According to lab measurements, Fe0.9Sm0.1Se0.85 (tetragonal PbO type, onset, approximate) has a superconducting temperature of 11 K.

In the laboratory, Nb3Ge (film, midpoint, highly disordered, not A15, sputtered at 200 C table temperature) shows a superconducting temperature of 3.1 K.

In the laboratory, LaBa2Cu3O7 (onset, restricted synthesis conditions, nominal oxygen content 7-delta) shows a superconducting temperature of 95 K.

According to lab measurements, UBe13 has a superconducting temperature of 0.84 K.

In the laboratory, NbN0.07O0.07 (bcc) shows a superconducting temperature of 6.2 K.

In the laboratory, Bi2Sr2Ca2Cu3O10 (Bi-2223, nominal formula) shows a superconducting temperature of 110 K.

According to lab measurements, Ir4Sc5Si10 (tP38 (Co4Sc5Si10 type)) has a superconducting temperature of 8.5 K.

In the laboratory, Cs2RbC60 (fcc, generally onset of transition) shows a superconducting temperature of 33 K.

According to lab measurements, Hg0.6Tl0.4Ba2Ca2Cu3O8 (ceramic, Hg-1223, tetragonal, nominal composition, excess oxygen, sintered 100 h in air) has a superconducting temperature of 124 K.

According to lab measurements, Ba24Si100 (clathrate) has a superconducting temperature of 1.6 K.

In the laboratory, YbAlB4 (β, zero field) shows a superconducting temperature of 0.08 K.

According to lab measurements, ZrPt (Mg type (hexagonal)) has a superconducting temperature of 3 K.

According to lab measurements, MoTc (approximate value) has a superconducting temperature of 14 K.

In the laboratory, Tl2Ba2Ca3Cu4O12 (Tl-2234, highest reported, optimized doping, nominal oxygen content) shows a superconducting temperature of 119 K.

According to lab measurements, Nb0.95Mo0.05 (Im-3m, bcc) has a superconducting temperature of 7.8 K.

In the laboratory, ErBa2Cu3O7 (Er-123, highest reported, optimized doping, nominal oxygen content) shows a superconducting temperature of 92 K.